composition	refractive index (measured)
Ca2V6O17(H2O)11 (at 589 nm, pascoite, least principal value)	1.775
Co(ClO4)2(H2O)6 (at 589 nm, pseudo-hexagonal, along c)	1.48